MgCl2 (trigonal) was studied experimentally, and its formation enthalpy equals -641 kJ/mol.